Reported measurements

Experiments find that CaNa2(SO4)2 (glauberite) has a density of 2.9 g/cm³.

Experiment gives GeSe2 (layered, α-GeS2 type) a density of 4.4 g/cm³.

Experiments find that S (rhombohedral, 298 K) has a density of 2.2 g/cm³.

Experiment gives KCl (80 K) a density of 2 g/cm³.

Experiment gives K3.676Na0.286Ca0.099Al4.254Fe0.014Si11.759O32 (orthoclase, natural mineral) a density of 2.6 g/cm³.

Experiments find that CuGaS2 (gallite) has a density of 4.4 g/cm³.

Experiments find that SrTiO3 (from specific gravity) has a density of 5.1 g/cm³.

Experiments find that Ag3AsS3 (proustite, 298 K) has a density of 5.6 g/cm³.